The bandgap is 0 eV for ScGe₂, 6.4 eV for Gd₃Sc₂Ga₃O₁₂, 0 eV for Sc₃NiC₄ and 0 eV for Sc₃Rh.